Q: What activation energy of diffusion has been measured for Be (for H, 473 to 1273 K)?
A: 4.4 kcal/mol.

Task: give the experimental result for Ag0.954Sb0.046 (for Ag).
Answer: activation energy of diffusion 28.8 kcal/mol

Task: give the experimental result for V (polycrystal, for C, 1118 to 1403 K).
Answer: activation energy of diffusion 27.3 kcal/mol

Task: give the experimental result for Cu0.99Zn0.01 (chemical diffusion, for Zn, 1053 to 1188 K).
Answer: activation energy of diffusion 40 kcal/mol

Q: What activation energy of diffusion has been measured for Nb (Im-3m, A2, for Nb)?
A: 100 kcal/mol.

Q: What activation energy of diffusion has been measured for AgAl11O17 (β-Al2O3, for Ag, in the basal plane, 473 to 673 K)?
A: 4.05 kcal/mol.

Task: give the experimental result for Ti (polycrystal, β, low-energy term of two-exponential fit, for Ta, 1187 to 1873 K).
Answer: activation energy of diffusion 33.5 kcal/mol

Task: give the experimental result for Fe (polycrystal, γ, for Co, 1413 to 1633 K).
Answer: activation energy of diffusion 72.1 kcal/mol